Experimental results

compound, source, static permittivity
"Mg5Ta4O15 (ceramic, microwave frequency, phase pure)", measured, 11
"SiO2 (amorphous, at 9.4 GHz, 1273 K)", measured, 3.91
"ZnO (film, at 1 kHz, c-axis-oriented dc-sputtered film, along c)", measured, 11
LiTaO3 (commercial pyroelectric detector material), measured, 51
"Al2O3 (corundum, natural ruby, along c)", measured, 11.3
"SrTiO3 (microwave frequency, approximate)", measured, 300
"Ca0.5La0.5Ti0.75Zn0.25O3 (ceramic, at 7 GHz)", measured, 50
"Al2O3 (ceramic, at 30 MHz)", measured, 9
"CdCr2Se4 (spinel, 295 K)", measured, 14.2
"BaTiO3 (ceramic, perovskite, tetragonal, free (constant stress), poled, along poling direction)", measured, 1700
"TiO2 (P42/mnm, rutile, microwave substrate)", measured, 90
"KH2PO4 (component along modulating field, 298 K)", measured, 21